Experimental results

[experimental] ZnCr2S4 (Fd-3m, kalininite, spinel, natural mineral with minor Cu, V and Sb): density = 4 g/cm³
[experimental] Tc: density = 11 g/cm³